Experimental results

composition & method & resistivity [μΩ cm] \\
\hline
Ga (polycrystal, orthorhombic, 293 K) & experiment & 15.05 \\
ScC (cubic) & experiment & 274 \\
W (Im-3m, bcc, 295 K) & experiment & 5.29 \\
TiC0.96 (298 K) & experiment & 61 \\
CeB6 (298 K) & experiment & 29 \\
Cu (electrolytic tough pitch, annealed, 298 K) & experiment & 1.72 \\
Ta (Im-3m, bcc, ideal resistivity, impurity part subtracted, 273.15 K) & experiment & 12.4 \\
Pr (291 K) & experiment & 66.8 \\